FeBr2 (hexagonal, metamagnetic) | measured | magnetic order antiferromagnetic
CeCuSi2 (Cmcm, CeNiSi2 type) | measured | magnetic order ferromagnetic